Experimental results

According to lab measurements, Au (film, at 550 nm, wavelength approximate) has a refractive index of 0.382.

According to lab measurements, MgCO3(H2O)3 (at 589 nm, least principal value) has a refractive index of 1.417.